Values from experiment

compound, source, hyperfine field [kOe]
"HoFeO3 (distorted perovskite, extrapolated to 0 K, for Fe, 0 K)", experimental, 548